Experimental results

Experiment gives Co (500 K) a thermal conductivity of 0.74 W/(cm K).
Experiments find that Co (573 K) has a thermal conductivity of 0.75 W/(cm K).
Experiment gives Tc (P63/mmc, hcp, 300 K) a thermal conductivity of 0.51 W/(cm K).
Experiment gives C (diamond) a thermal conductivity of 21 W/(cm K).
Experiment gives InP (polycrystal, n-type, n = 2e16 cm-3 at 77 K, 80 K) a thermal conductivity of 4.7 W/(cm K).
Experiments find that MgB2 (approximate value, 10 K) has a thermal conductivity of 0.024 W/(cm K).
Experiment gives Al6Si2O13 (polycrystal, mullite, electrocast, aligned needles, in the basal plane, 744.2 K) a thermal conductivity of 0.038 W/(cm K).
Experiment gives S (amorphous, recommended value, high purity, 200 K) a thermal conductivity of 0.0019 W/(cm K).
Experiment gives Al2O3 (R-3c, sapphire, heat flow at 60 degrees to c axis, high-purity synthetic, 100 K) a thermal conductivity of 4.5 W/(cm K).
Experiment gives W (high-purity specimen, 1000 K) a thermal conductivity of 1.2 W/(cm K).
Experiments find that Pr (273 K) has a thermal conductivity of 0.12 W/(cm K).
Experiments find that C (graphite, along c, 300 K) has a thermal conductivity of 0.11 W/(cm K).
Experiment gives C (diamond, type IIb, 100 K) a thermal conductivity of 54 W/(cm K).
Experiments find that Sn (500 K) has a thermal conductivity of 0.59 W/(cm K).
Experiments find that SiC (F-43m, beta (3C), along [111], 2273 K) has a thermal conductivity of 0.12 W/(cm K).
Experiment gives InSb (cubic, 300 K) a thermal conductivity of 0.17 W/(cm K).